Measured properties

composition	density (experimental) [g/cm³]
BaCO3 (witherite, listed as specific gravity)	4.29
NbO2F (cubic, 298 K)	4
MgCO3	3.05
SiC (alpha, abrasive grade, about 98% SiC)	3.2
KHSi2O5 (orthorhombic, 288 K)	2.417
CsCa(VO3)3(H2O)1.5 (monoclinic)	3.42
Pd0.3Rh0.7Te2 (Pa-3, polycrystal, pyrite, prepared at 60 kbar, 1000 C)	8.71
Sm0.75Y0.25S	6.09
BiOF (P4/nmm, zavaritskite, measured specific gravity)	9
Ni3CO3(OH)4(H2O)4 (zaratite)	2.6
Zn (hcp)	7.15
Co0.487Fe0.513 (50% Co by weight)	8.3
H2O (P63/mmc, ice Ih)	0.931
SrCeO3 (perovskite, from unit-cell volume)	5.854
Si (298 K)	2.3
GaN (F-43m, zincblende)	6.095